Values from experiment

[lab-measured] W (873 K): thermal conductivity = 125 W/(m K)
[lab-measured] Cr3C2 (zero porosity, 293 K): thermal conductivity = 19 W/(m K)